Laboratory data

formula, source, formation enthalpy [kcal/mol]
CaMoO3 (298 K), experimental, -296
Cu(N3)2, experimental, 140.4
BaS, experimental, -111
HPO3, experimental, -227
SnBr2 (298 K), experimental, -62.15
CsBCl4, experimental, -225
H2SeO4(H2O)1 (298 K), experimental, -200.9
Cr7C3 (298 K), experimental, -43
CuN3, experimental, 67.23
SrWO4 (298 K), experimental, -393
"LiNH2 (tetragonal, 298 K)", experimental, -43.5
Rb2Si2O5 (298 K), experimental, -564.7
CaCl2(CaO)3 (298 K), experimental, -654
As2O3 (298 K), experimental, -156.15
LiClO4, experimental, -92
"Cr2N0.969 (corrected for sample impurities, 298.15 K)", experimental, -29.9